Laboratory data

Researchers measured SrFe4Sb12 (Im-3, filled skutterudite) and found that its unit cell is a = 9.181 Å.
When Fe(NH3)6Cl2 (K2PtCl6 type) is measured, the unit cell is a = 10.15 Å.
Researchers measured (NH4)2HgNi(NO2)6 (J2_1 or related) and found that its unit cell is a = 10.48 Å.
When Rh (296 K) is measured, the unit cell is a = 3.803 Å.
When Sc2Ho3S7 (monoclinic Y5S7 type) is measured, the unit cell is a = 12.33 Å, b = 3.72 Å, c = 11.28 Å.
Researchers measured Ti3O5 (monoclinic) and found that its unit cell is a = 9.752 Å, b = 3.802 Å, c = 9.442 Å.
When Mo6Co7 (rhombohedral) is measured, the unit cell is c = 25.65 Å.
Researchers measured Ca4Ga3As5 (tetragonal) and found that its unit cell is a = 3.96 Å, c = 38.8 Å.